Measurements on PtTe (PtTe type, monoclinic) yield a unit cell of a = 6.865 Å, b = 3.962 Å, c = 7.044 Å.
By experiment, one obtains for Tl0.5Pb0.5Sr2CaCu2O7 (tetragonal) a unit cell of a = 3.8 Å, c = 12.05 Å.